formula, source, elastic constant C33 [GPa]
"Er (P63/mmc, hcp)", experimental, 84.7
"TiO2 (P42/mnm, rutile, 298 K)", experimental, 483.95